Laboratory data

- CuCl (nantokite): density (experimental) 4.139 g/cm³
- Al4(PO4)3(OH)3(H2O)9 (vantasselite, orthorhombic): density (experimental) 2.312 g/cm³
- Lu (P63/mmc, hcp, 293 K): density (experimental) 9.85 g/cm³
- B13P2: density (experimental) 2.75 g/cm³
- Co (hcp, 298 K): density (experimental) 8.8 g/cm³
- Pb5Sb4S11 (boulangerite): density (experimental) 6.1 g/cm³
- Tb(IO3)3 (calculated X-ray density): density (experimental) 5.75 g/cm³
- Fe3(SO4)4(H2O)14 (P-1, roemerite): density (experimental) 2.18 g/cm³
- W2B5: density (experimental) 13.03 g/cm³
- B2O3 (amorphous): density (experimental) 1.833 g/cm³
- Ni(ClO4)2(H2O)6 (293 K): density (experimental) 2.25 g/cm³
- Mo2Ti2AlC3 (ceramic, 99% dense): density (experimental) 6.15 g/cm³
- Cr3C2 (orthorhombic, theoretical density): density (experimental) 6.68 g/cm³
- FeSO4: density (experimental) 3.65 g/cm³
- Mo (fibre, given as relative density): density (experimental) 10.2 g/cm³
- Sr(Co0.33Ta0.67)O3 (perovskite-type): density (experimental) 7.226 g/cm³
- Pb3O4 (minium): density (experimental) 9 g/cm³
- C60 (Fm-3m, I (fcc)): density (experimental) 1.7 g/cm³
- B4C (ceramic, bulk density of ceramic): density (experimental) 2.5 g/cm³
- Nd2PbSe4 (α, cubic, directly measured density): density (experimental) 7.62 g/cm³
- Os (hex): density (experimental) 22.6 g/cm³
- Si (Fd-3m, diamond, 300 K): density (experimental) 2.329 g/cm³
- CaCO3 (aragonite, mineral specific gravity): density (experimental) 2.93 g/cm³
- Ag2S (α, monoclinic): density (experimental) 7.3 g/cm³
- Mg2Al4Si5O18 (cordierite, theoretical (fully dense)): density (experimental) 2.51 g/cm³
- AlB2 (P6/mmm): density (experimental) 3.172 g/cm³
- Cr3C2 (orthorhombic, theoretical density): density (experimental) 6.66 g/cm³
- Ti2InC (211 MAX phase, theoretical density from lattice parameters): density (experimental) 6.2 g/cm³
- SnP (hexagonal, 298 K): density (experimental) 4.98 g/cm³
- ZnGa2S4 (I-4): density (experimental) 3.7 g/cm³
- Na8K3Fe(SO4)6(OH)2(H2O)10 (ungemachite): density (experimental) 2.29 g/cm³
- Ca10B2Si8O29(H2O)12.5 (oyelite, orthorhombic): density (experimental) 2.659 g/cm³